Laboratory data

According to lab measurements, Nb (bcc, small D concentration, for D) has an activation energy of diffusion of 0.127 eV. According to lab measurements, ZnFe2O4 (for Zn) has an activation energy of diffusion of 3.7 eV. According to lab measurements, RbCl (vacancies plus vacancy pairs, for Cl, 849 to 973 K) has an activation energy of diffusion of 1.88 eV. In the laboratory, Si (approximate value, interstitial oxygen, for O) shows an activation energy of diffusion of 2.5 eV. In the laboratory, PbSe (in vacuum, for Pb, 673 to 1073 K) shows an activation energy of diffusion of 0.83 eV. In the laboratory, Ag (volume diffusion, from data at 850 C and higher, for Ag) shows an activation energy of diffusion of 2.1465 eV. According to lab measurements, Si (for Sb, 1373 to 1473 K) has an activation energy of diffusion of 3.65 eV. According to lab measurements, Ni (Fm-3m, fcc, second term of two-exponential fit, for Ni, 879 to 1673 K) has an activation energy of diffusion of 4.15 eV. According to lab measurements, Ni (for Ni) has an activation energy of diffusion of 2.88 eV. In the laboratory, Si (interstitial oxygen, intrinsic diffusion at high temperatures, for O) shows an activation energy of diffusion of 2.5 eV. In the laboratory, InAs (for Zn) shows an activation energy of diffusion of 1.2 eV. According to lab measurements, Ti (Im-3m, β, for H) has an activation energy of diffusion of 0.288 eV. In the laboratory, PbS (stoichiometric, n = p, for S, 773 to 1023 K) shows an activation energy of diffusion of 1.38 eV. In the laboratory, Ag2S (powder, β, for S, 393 to 414 K) shows an activation energy of diffusion of 1.07 eV. In the laboratory, Si (interstitial oxygen, for O) shows an activation energy of diffusion of 2.44 eV. According to lab measurements, InSb (for Zn) has an activation energy of diffusion of 1.6 eV. According to lab measurements, GaAs (low concentration limit, for Mn) has an activation energy of diffusion of 2.49 eV. According to lab measurements, GaAs (film, acceptor Si, delta-doped layer on (111)A, SiN-capped anneal, for Si, along [111], 1023 to 1223 K) has an activation energy of diffusion of 2.74 eV. In the laboratory, Al (self-diffusion, for Al) shows an activation energy of diffusion of 1.5 eV. According to lab measurements, Ni (Fm-3m, fcc, self-diffusion, for Ni, 1123 to 1373 K) has an activation energy of diffusion of 2.84 eV. According to lab measurements, Mo (Im-3m, bcc, for Mo) has an activation energy of diffusion of 4.74 eV. According to lab measurements, Al (Fm-3m, fcc, for Cu) has an activation energy of diffusion of 1.3096 eV. In the laboratory, Fe (Fm-3m, fcc, for C) shows an activation energy of diffusion of 1.4744 eV. According to lab measurements, Si (for Ga) has an activation energy of diffusion of 4.1 eV.